$E_g$(YMoB4) = 0.28 eV. MoWC2 has no band gap: it is a metal.